Triuranium disilicide (U₃Si₂) is metallic, so its band gap is 0 eV. The conduction band of Li₂CdSiS₄ lies around 3.76 eV above its valence band. The band gap of chromium monosilicide is 0 eV, as it is metallic. Take the band gap of dicalcium silicide (Ca₂Si) to be 0.9 eV. For Ce₄Si₃S₁₂, Eg = 2.38 eV. Zirconium disilicide (ZrSi₂) is metallic, so its band gap is 0 eV.